- Mg2B2O5 (whiskers): density (measured) 2.91 g/cm³
- LiNbO3 (trigonal): density (measured) 4.65 g/cm³